As measured, B4C (whisker, tensile modulus along whisker axis) is found to have a Young's modulus of 450 GPa. As measured, Re (298 K) is found to have a Young's modulus of 462 GPa.